{"formula": "MoO3 (orthorhombic, 299 K)", "source": "lab-measured", "density [g/cm³]": 4.7}